Values from experiment

## Gd2(MoO4)3 (orthorhombic, r23, unclamped)
Measured results
Pockels coefficient: -2.31 pm/V

## LiNbO3 (at 633 nm, r22 unclamped, absolute value, congruent, doped 1 mol% ZrO2, 298 K)
Measured results
Pockels coefficient: 6.2 pm/V

## CdTe (at 1000 nm, r41, wavelength approximate)
Measured results
Pockels coefficient: -4.5 pm/V

## HIO3 (at 633 nm, α, r41, unclamped)
Measured results
Pockels coefficient: 6.6 pm/V

## KH2PO4 (at 500 nm, r63)
Measured results
Pockels coefficient: 10.5 pm/V

## Ba2NaNb5O15 (at 633 nm, r23, clamped)
Measured results
Pockels coefficient: 8 pm/V

## K0.47Na0.47Li0.06Nb0.94Bi0.06O3 (ceramic, perovskite, effective linear coefficient r_c, poled ceramic)
Measured results
Pockels coefficient: 126 pm/V

## Sr0.5Ba0.5Nb2O6 (at 633 nm, effective rc = r33-(n1/n3)^3 r13, unclamped)
Measured results
Pockels coefficient: 218 pm/V

## Ca2Nb2O7 (at 632.8 nm, r22, clamped, at 60 MHz, 298 K)
Measured results
Pockels coefficient: 25.5 pm/V

## ZnS (hexagonal 6mm, r33)
Measured results
Pockels coefficient: 1.8 pm/V

## LiNbO3 (at 633 nm, r22, constant stress, congruent composition)
Measured results
Pockels coefficient: 6.54 pm/V

## RbTiOPO4 (at 633 nm, r13)
Measured results
Pockels coefficient: 12.5 pm/V

## LiNbO3 (r13)
Measured results
Pockels coefficient: 6.5 pm/V

## Ba2NaNb5O15 (at 633 nm, orthorhombic, r33, at 100 MHz)
Measured results
Pockels coefficient: 29 pm/V

## K3Li2Nb5O15 (at 633 nm, tetragonal tungsten bronze, effective coefficient rc, field along c)
Measured results
Pockels coefficient: 68 pm/V

## KH2PO4 (r41)
Measured results
Pockels coefficient: 9 pm/V

## (Sr0.75Ba0.25)Nb2O6 (effective r_c = (n3/n1)^3 r33 - r13, unclamped)
Measured results
Pockels coefficient: 1400 pm/V

## LiNbO3 (R3c, at 632.8 nm, r22, congruent composition)
Measured results
Pockels coefficient: 6.8 pm/V

## Bi12SiO20 (I23, sillenite, r41, unclamped (stress free))
Measured results
Pockels coefficient: 4.4 pm/V

## LiTaO3 (r13, unclamped (low frequency), 298 K)
Measured results
Pockels coefficient: 8 pm/V

## Sr0.75Ba0.25Nb2O6 (at 633 nm, rc, unclamped)
Measured results
Pockels coefficient: 1410 pm/V

## NH4H2PO4 (at 633 nm, r41, low frequency (audio or lower))
Measured results
Pockels coefficient: 23.41 pm/V

## CdTe (at 3400 nm, r41, clamped)
Measured results
Pockels coefficient: 6.8 pm/V

## KH2PO4 (at 632.8 nm, r41, unclamped, 295 K)
Measured results
Pockels coefficient: -8.6 pm/V

## (NH4)H2PO4 (at 546 nm)
Measured results
Pockels coefficient: 8.56 pm/V

## LiNbO3 (r33)
Measured results
Pockels coefficient: 29 pm/V

## NH4H2PO4 (at 630 nm, r41, low frequency)
Measured results
Pockels coefficient: 23.4 pm/V

## LiIO3 (at 633 nm, α, r41, unclamped)
Measured results
Pockels coefficient: 3.1 pm/V

## SiO2 (at 589 nm, quartz, r11, unclamped)
Measured results
Pockels coefficient: -0.47 pm/V

## Ba2NaNb5O15 (at 633 nm, r13)
Measured results
Pockels coefficient: 15 pm/V

## RbTiOPO4 (at 633 nm, r33)
Measured results
Pockels coefficient: 33 pm/V

## CdS (P63mc, at 10600 nm, greenockite, r51, unclamped)
Measured results
Pockels coefficient: 1.7 pm/V